Experimental results

SiC was studied experimentally, and its Poisson's ratio equals 0.21.
KCl (Fm-3m, rock salt, Hill average from single-crystal elastic constants, 295 K) was studied experimentally, and its Poisson's ratio equals 0.278.
MgO (ceramic, density 3.506 g/cm3, 298 K) was studied experimentally, and its Poisson's ratio equals 0.163.
As measured, RbCl (Fm-3m, rock salt, Hill average from single-crystal stiffnesses, 295 K) is found to have a Poisson's ratio of 0.297.
As measured, SiO2 (amorphous, fused quartz, isotropic) is found to have a Poisson's ratio of 0.17.
As measured, Ru (P63/mmc, hcp) is found to have a Poisson's ratio of 0.31.
As measured, MgO (298 K) is found to have a Poisson's ratio of 0.19.
W (cubic, 298 K) was studied experimentally, and its Poisson's ratio equals 0.2799.
Na (bcc) was studied experimentally, and its Poisson's ratio equals 0.342.
As measured, YLiF4 (Nd-doped) is found to have a Poisson's ratio of 0.33.
As measured, Sc (P63/mmc, polycrystal, hcp) is found to have a Poisson's ratio of 0.31.
As measured, SiC (ceramic, armour-grade tile, density 3.154 g/cm3) is found to have a Poisson's ratio of 0.13.
As measured, MnO (polycrystal, cubic, 293 K) is found to have a Poisson's ratio of 0.313.
As measured, Ti is found to have a Poisson's ratio of 0.361.
As measured, Cu (fcc) is found to have a Poisson's ratio of 0.35.
Ru (P63/mmc, hcp) was studied experimentally, and its Poisson's ratio equals 0.25.
B4C (R-3m) was studied experimentally, and its Poisson's ratio equals 0.18.
As measured, Ge (300 K) is found to have a Poisson's ratio of 0.273.
As measured, Ti4AlN3 (413 MAX phase) is found to have a Poisson's ratio of 0.22.
As measured, V is found to have a Poisson's ratio of 0.365.
As measured, Ni (300 K) is found to have a Poisson's ratio of 0.296.
As measured, Be (I-70H grade, 298 K) is found to have a Poisson's ratio of 0.043.
Ti (>99% pure) was studied experimentally, and its Poisson's ratio equals 0.34.
As measured, Nb2AlC (P63/mmc) is found to have a Poisson's ratio of 0.21.
As measured, BeO (polycrystal, polycrystal average from single-crystal data, 293 K) is found to have a Poisson's ratio of 0.204.
SiC (polycrystal, cubic, 293 K) was studied experimentally, and its Poisson's ratio equals 0.181.
UN (Fm-3m, ceramic, NaCl type) was studied experimentally, and its Poisson's ratio equals 0.284.
As measured, Ti (commercially pure) is found to have a Poisson's ratio of 0.32.
As measured, Li (bcc) is found to have a Poisson's ratio of 0.36.
Sm3Ga5O12 (Ia-3d, garnet, cubic, Hill average of single-crystal constants, 293 K) was studied experimentally, and its Poisson's ratio equals 0.285.
ZrN was studied experimentally, and its Poisson's ratio equals 0.25.
As measured, Al (polycrystal, worked, 0.5% Fe and 0.4% Cu impurity, 291 K) is found to have a Poisson's ratio of 0.339.